Values from experiment

According to lab measurements, LaMn2Si2 has a Curie-Weiss temperature of 310 K.
In the laboratory, (Ru0.5Rh0.5)0.99Fe0.01 (hcp, dilute Fe moments in Ru-Rh host) shows a Curie-Weiss temperature of -13 K.
In the laboratory, TmMnO3 (hexagonal, rare-earth sublattice, Curie-Weiss fit below the Mn Néel temperature TN1) shows a Curie-Weiss temperature of -25 K.
According to lab measurements, Gd (α, polycrystalline or average) has a Curie-Weiss temperature of 317 K.
According to lab measurements, NaFeTiO4 (powder, Curie-Weiss fit up to 380 K) has a Curie-Weiss temperature of -280 K.
In the laboratory, CrSb (approximate value) shows a Curie-Weiss temperature of -1000 K.
According to lab measurements, U0.7Y0.3Ga2 (P6/mmm, AlB2 type) has a Curie-Weiss temperature of 59 K.
According to lab measurements, NdRu4As12 (Im-3, filled skutterudite, Curie-Weiss fit below 10 K) has a Curie-Weiss temperature of 2.3 K.